Values from experiment

According to lab measurements, GaAs (F-43m, zincblende) has a temperature slope of the gap of -0.49 meV/K.
In the laboratory, In2Se3 (α, hexagonal) shows a temperature slope of the gap of -0.4 meV/K.
In the laboratory, Ag2In2SiSe6 (100 to 300 K) shows a temperature slope of the gap of -0.4 meV/K.
According to lab measurements, PbTe (approximate, from shift of half-sensitivity wavelength, photodiode spectral threshold) has a temperature slope of the gap of 0.45 meV/K.
According to lab measurements, Ge (undoped, 300 K) has a temperature slope of the gap of -0.37 meV/K.
In the laboratory, InSb shows a temperature slope of the gap of -0.3 meV/K.
In the laboratory, Mg2Si (Fm-3m, CaF2 type, indirect gap) shows a temperature slope of the gap of -0.6 meV/K.
In the laboratory, Ge (Fd-3m, diamond, Hall effect and conductivity) shows a temperature slope of the gap of -0.4 meV/K.
In the laboratory, PbS (Fm-3m, cubic) shows a temperature slope of the gap of 0.52 meV/K.
In the laboratory, Ge (diamond) shows a temperature slope of the gap of -0.39 meV/K.
According to lab measurements, InP (from fit to gap versus temperature, 300 K) has a temperature slope of the gap of -0.36 meV/K.
According to lab measurements, Ge (linear coefficient, intrinsic) has a temperature slope of the gap of -0.39 meV/K.
According to lab measurements, GaN (P63mc, wurtzite) has a temperature slope of the gap of -0.39 meV/K.
In the laboratory, CdSe (P63mc, wurtzite) shows a temperature slope of the gap of -0.46 meV/K.
In the laboratory, In2S3 (β, cubic) shows a temperature slope of the gap of -0.7 meV/K.
According to lab measurements, ZnSe (F-43m, sphalerite) has a temperature slope of the gap of -0.45 meV/K.